Values from experiment

## SiC (R3m, 33R, indirect exciton gap, i.e. gap minus exciton binding energy, 4.2 K)
Experimental results
optical gap: 3.01 eV

## Zr0.65Ti0.35O2 (amorphous, film, optical transmission)
Experimental results
optical gap: 4.3 eV

## WO3 (powder, from absorption edge at 489.5 nm, UV-Vis diffuse reflectance)
Experimental results
optical gap: 2.53 eV

## Ge0.1Si0.9O2 (amorphous, approximate value, VAD-prepared 10GeO2:90SiO2 glass)
Experimental results
optical gap: 7.1 eV